CuAl2Pb(SO4)2(OH)6 (osarizawaite, hexagonal setting) | experimental | unit cell a = 7.05 Å
K3IO5 (P4/ncc, powder) | experimental | unit cell a = 5.92 Å, c = 18.13 Å